Measurements on CaBi2Nb2O9 (ceramic, Aurivillius, textured 70%, spark plasma sintered) yield a piezoelectric coefficient d33 of 20 pC/N.
Measurements on Ba0.9Sr0.1TiO3 (film, direct effect, film clamped on platinized Si) yield a piezoelectric coefficient d33 of 19 pC/N.
Measurements on Na0.5Bi4.5Ti4O15 (ceramic, 0.1 Mn-doped, hot-forged, grain-oriented (F = 0.98)) yield a piezoelectric coefficient d33 of 33.7 pC/N.
By experiment, one obtains for (Bi0.5Na0.5TiO3)0.92(BaTiO3)0.08 (0.3 wt% MnO added) a piezoelectric coefficient d33 of 153 pC/N.
By experiment, one obtains for PbZn0.3333Nb0.6667O3 (along [001], 298 K) a piezoelectric coefficient d33 of 1100 pC/N.
By experiment, one obtains for PbSc0.29Nb0.29Ti0.42O3 (polycrystal) a piezoelectric coefficient d33 of 450 pC/N.
By experiment, one obtains for Bi0.465Na0.465Ba0.07TiO3 (ceramic, 001-textured 92%, Bi0.5Na0.5TiO3 template) a piezoelectric coefficient d33 of 322 pC/N.
Measurements on ZnO (hexagonal, class 6mm) yield a piezoelectric coefficient d33 of 10.6 pC/N.
By experiment, one obtains for AlN (P63mc, film, wurtzite, epitaxial, dc magnetron sputtered on (0001) Al2O3) a piezoelectric coefficient d33 of 5.53 pC/N.
By experiment, one obtains for SrBi7.5Nd0.5Ti7O27 (ceramic) a piezoelectric coefficient d33 of 14 pC/N.
Measurements on CaBi4Ti4O15 (bismuth layer (Aurivillius), Mn-modified, approximate, 298 K) yield a piezoelectric coefficient d33 of 14 pC/N.
By experiment, one obtains for Bi0.475Na0.4425K0.025Li0.0075Ba0.05TiO3 (ceramic, poled) a piezoelectric coefficient d33 of 163 pC/N.
By experiment, one obtains for Pb(Yb0.5Nb0.5)0.6Ti0.4O3 ([001] poled, domain engineered, along [001]) a piezoelectric coefficient d33 of 1200 pC/N.
By experiment, one obtains for Bi4Ti3O12 (approximate value, undoped) a piezoelectric coefficient d33 of 7 pC/N.
Measurements on PbZr0.4Ti0.6O3 (film, random orientation, film on substrate) yield a piezoelectric coefficient d33 of 101 pC/N.
Measurements on BiFeO3 (film, approximate, thin film) yield a piezoelectric coefficient d33 of 60 pC/N.
Measurements on BaTiO3 (ceramic, perovskite, poled, grain size about 1 um, 298 K) yield a piezoelectric coefficient d33 of 338 pC/N.
By experiment, one obtains for (K0.463Na0.537)0.946Li0.054NbO3 (ceramic, <001> textured, 81% orientation degree, along [001]) a piezoelectric coefficient d33 of 254 pC/N.
Measurements on Ba(NO2)2(H2O) (hexagonal) yield a piezoelectric coefficient d33 of 3.27 pC/N.
Measurements on Na0.25K0.25Bi0.5TiO3 (ceramic, 298 K) yield a piezoelectric coefficient d33 of 150 pC/N.
By experiment, one obtains for K0.44Na0.52Li0.04Nb0.86Ta0.10Sb0.04O3 (ceramic, <100> textured) a piezoelectric coefficient d33 of 416 pC/N.
Measurements on PbTiO3 (ceramic, perovskite, practical ceramic, possibly modified) yield a piezoelectric coefficient d33 of 56 pC/N.
Measurements on PbNb2O6 (ceramic, poled piezoelectric ceramic) yield a piezoelectric coefficient d33 of 85 pC/N.
Measurements on BaTiO3 (ceramic, conventional solid-state reaction ceramic) yield a piezoelectric coefficient d33 of 190 pC/N.
Measurements on Pb(Zn0.0667Nb0.1333Zr0.4Ti0.4)O3 (ceramic, perovskite, 0.3 wt% NiO doped, poled ceramic) yield a piezoelectric coefficient d33 of 342 pC/N.
By experiment, one obtains for Bi2.75Nd0.25Ti1.5W0.5O9 (ceramic, Aurivillius, orthorhombic A21am) a piezoelectric coefficient d33 of 10 pC/N.
By experiment, one obtains for BaTiO3 (ceramic, poled ceramic, thickness oscillation, depends on exact composition) a piezoelectric coefficient d33 of 190 pC/N.
By experiment, one obtains for (Na0.473K0.473Li0.04Nb0.883Ta0.05Sb0.06O3)(SrTiO3)0.007 (ceramic, coexisting orthorhombic and tetragonal phases) a piezoelectric coefficient d33 of 650 pC/N.
Measurements on Pb(Zr0.95Ti0.05)O3 (R3c, ceramic, rhombohedral R3c, poled, doped with about 2% Nb) yield a piezoelectric coefficient d33 of 68 pC/N.
By experiment, one obtains for (K0.49Na0.51)0.98Li0.02(Nb0.77Ta0.18Sb0.05)O3 (ceramic, BaZrO3-modified) a piezoelectric coefficient d33 of 345 pC/N.
Measurements on Na0.76K0.04Ba0.2Nb0.72Sb0.08Ti0.2O3 (ceramic) yield a piezoelectric coefficient d33 of 35 pC/N.
Measurements on Bi4Ti2.9Nb0.05Ta0.05O12 (ceramic, 298 K) yield a piezoelectric coefficient d33 of 39 pC/N.